Laboratory data

formula, source, standard entropy [J/(mol K)]
"HfN (cubic, 298 K)", measured, 45.2
CrN, measured, 37.7
Ca3V2O8 (298 K), measured, 275
"Fe (Im-3m, α, 298.15 K)", measured, 27.28
SrO2 (298 K), measured, 59
"Fe2SiO4 (fayalite, 298.15 K)", measured, 151
Al2O3(H2O)3 (298 K), measured, 140.21
"NaAlSi2O6 (jadeite, 298 K)", measured, 133.5
"Cu2O (Pn-3m, 298 K)", measured, 94.27
BaSe (cubic), measured, 91
Na2CO3 (298 K), measured, 130.8
HfO2 (298 K), measured, 59.37
Ag2SeO4 (298 K), measured, 248.5
BeO (298 K), measured, 14.15
AgI (298 K), measured, 114.2
CrCl3 (298 K), measured, 123
Tl2CO3 (298 K), measured, 159.4
"Co (α, 298.15 K)", measured, 30.04
SrO (298 K), measured, 55.2
"N2O5 (solid, 298 K)", measured, 178
"PbBr2 (Pnma, 298 K)", measured, 161.1
BaBr2(H2O)2 (298 K), measured, 226
RbF, measured, 82.1
"InP (cubic, 298 K)", measured, 59.7